Laboratory data

## URu2Si2
Experimental results
superconducting temperature: 1.13 K

## Bi2Pt
Experimental results
superconducting temperature: 0.16 K

## Pb0.9Mo5.1S6
Experimental results
superconducting temperature: 14.4 K

## Pb (film, thin film)
Experimental results
superconducting temperature: 7.5 K

## Bi2Sr2Ca2Cu3O10 (maximum Tc, with excess oxygen x)
Experimental results
superconducting temperature: 107 K

## Cu61Sn39 (amorphous, metallic glass)
Experimental results
superconducting temperature: 2 K

## HgBa2Ca2Cu3O8 (oxygen content 8+y)
Experimental results
superconducting temperature: 133 K

## Ba0.55K0.45Fe2As2 (zero resistance; Sn-flux grown, up to 1% Sn incorporated)
Experimental results
superconducting temperature: 27 K

## Hg (solid)
Experimental results
superconducting temperature: 4.173 K

## Mo2Re3
Experimental results
superconducting temperature: 6.5 K

## ScPd2Sn (Fm-3m, BiF3 type)
Experimental results
superconducting temperature: 2.25 K

## TlBaSrCaCu2O7 (P4/mmm, ceramic, Tl-1212, onset)
Experimental results
superconducting temperature: 98 K

## Ag0.225Sn0.225Pb0.225Bi0.225In0.1Te (Fm-3m, NaCl type)
Experimental results
superconducting temperature: 2 K

## LuIr2 (Laves)
Experimental results
superconducting temperature: 2.9 K

## Be (film, approximate value)
Experimental results
superconducting temperature: 6 K

## V3Rh (Pm-3n, Cr3Si type)
Experimental results
superconducting temperature: 0.98 K

## YNi2B2C
Experimental results
superconducting temperature: 16 K

## DyBa2Cu3O7 (orthorhombic)
Experimental results
superconducting temperature: 91 K

## In (film, thin film, value depends on deposition temperature)
Experimental results
superconducting temperature: 3.7 K

## Bi2Sr2Ca2Cu3O10 (nominal oxygen content)
Experimental results
superconducting temperature: 108 K

## Pb0.5Cu0.5SrLaCuO5 (P4/mmm, ceramic, (Pb/Cu)-1201, zero resistivity, furnace-cooled in oxygen, nominal Pb0.6Cu0.5)
Experimental results
superconducting temperature: 25 K

## LaMo6S8 (R-3, Chevrel)
Experimental results
superconducting temperature: 6.6 K

## Ta (zero field)
Experimental results
superconducting temperature: 4.38 K

## In (film, depends on film formation temperature)
Experimental results
superconducting temperature: 3.7 K

## LaAg (Pm-3m, polycrystal, CsCl type)
Experimental results
superconducting temperature: 1.062 K

## ZrV1.5Nb0.5 (δ, hexagonal, near-stoichiometric δ phase)
Experimental results
superconducting temperature: 4.3 K

## AuZn3 (primitive cubic)
Experimental results
superconducting temperature: 1.21 K

## CeIrIn5 (bulk thermodynamic transition)
Experimental results
superconducting temperature: 0.38 K

## Nd1.86Ce0.14CuO4
Experimental results
superconducting temperature: 25 K

## Nb3Ge (Pm-3n, film, A15, 30 nm thick film, reduced by thinness)
Experimental results
superconducting temperature: 19 K

## Tl2CaBa2Cu2O8 (oxygen content nominal)
Experimental results
superconducting temperature: 111 K

## HgBa2CuO4 (1201, midpoint, as synthesised)
Experimental results
superconducting temperature: 84 K